Laboratory data

As measured, KO3 (298 K) is found to have a formation enthalpy of -260 kJ/mol.
HgS (F-43m, metacinnabar, 298 K) was studied experimentally, and its formation enthalpy equals -49 kJ/mol.
As measured, Mo5Si3 (298 K) is found to have a formation enthalpy of -310 kJ/mol.
HgO (yellow, 298 K) was studied experimentally, and its formation enthalpy equals -91 kJ/mol.
As measured, Y2Ti2O7 (298 K) is found to have a formation enthalpy of -3870 kJ/mol.
As measured, K2PdCl6 (Fm-3m, 298.15 K) is found to have a formation enthalpy of -1190 kJ/mol.
CaBr2 (298.15 K) was studied experimentally, and its formation enthalpy equals -683 kJ/mol.
NiAs (hexagonal, 298 K) was studied experimentally, and its formation enthalpy equals -72 kJ/mol.
NaPb was studied experimentally, and its formation enthalpy equals -49 kJ/mol.
Al2SiO5 (Pnma, sillimanite, 298 K) was studied experimentally, and its formation enthalpy equals -2590 kJ/mol.
As measured, ZrBr3 is found to have a formation enthalpy of -632 kJ/mol.
As measured, Mn3B4 (orthorhombic, 298 K) is found to have a formation enthalpy of -236 kJ/mol.